Experimental results

[experimental] SrS2O6(H2O)4 (at 546 nm, r11, unclamped): Pockels coefficient = 0.1 pm/V